Reported measurements

| formula | magnetic order, measured |
|---|---|
| Gd0.2Y0.8Ag (crystalline alloy, noncollinear moments) | antiferromagnetic |
| DyNi2Si2 | antiferromagnetic |
| MnNiSi (Pnma, TiNiSi type) | ferromagnetic |
| BiFeO3 (G-type with cycloidal spiral) | antiferromagnetic |
| HoFeO3 (perovskite) | antiferromagnetic |
| Cr5(CN)12(H2O)10 | ferrimagnetic |
| TbCo1.8B2 | antiferromagnetic |
| BiFeO3 (R3c, rhombohedral perovskite, canted spins, long-range cycloidal modulation) | antiferromagnetic |
| Cs2AgF4 (2D ferromagnetic coupling) | ferromagnetic |
| BaFe2As2 (stripe-type order) | antiferromagnetic |
| SrTi0.7Co0.3O3 (film, nominal composition, oxygen-deficient film, 300 K) | ferromagnetic |
| Mn3Ga (I4/mmm, D0_22, noncollinear) | ferrimagnetic |
| YCo3 | ferromagnetic |
| Ni3Fe (cubic, Fe at corners and Ni at face centres) | ferromagnetic |
| MnPS3 (film, two-dimensional layer) | antiferromagnetic |
| Ni0.89V0.11 (inhomogeneous, with fluctuating paramagnetic contribution at low T) | ferromagnetic |
| Pb(Fe0.5Nb0.5)O3 (powder, perovskite, G-type) | antiferromagnetic |
| MnNiSi (collinear) | ferromagnetic |
| CuCr2S4 | ferromagnetic |
| YNi3 (R-3m, PuNi3 type) | ferromagnetic |
| CaFeAsH (orthorhombic) | antiferromagnetic |
| NiPdF6 (R-3, LiSbF6 type) | ferromagnetic |
| NdCo2Ge2 (I4/mmm, CeAl2Si2 type) | antiferromagnetic |
| MnCO3 | antiferromagnetic |
| ErOs2Si2 | antiferromagnetic |
| La0.5Ca0.45Na0.05MnO3 (Pnma, powder, orthorhombic perovskite, Pbnm) | ferromagnetic |
| Fe5Si3 | ferromagnetic |
| MnCo0.96Zr0.04Ge (P63/mmc, polycrystal, Ni2In type, 5 K) | ferromagnetic |
| UO2 (Fm-3m, fluorite, transverse 3-q type) | antiferromagnetic |
| ErRh4B4 (below 0.7 K, re-entrant from superconducting state) | ferromagnetic |
| EuFeWO6 (Pna21, Fe moments; Eu paramagnetic down to 2 K) | antiferromagnetic |
| CuFe2O4 (tetragonal spinel (c/a > 1)) | ferrimagnetic |